In the laboratory, DyNiSn2 (LuNiSn2 type) shows a unit cell of a = 16.029 Å, b = 4.415 Å, c = 14.556 Å.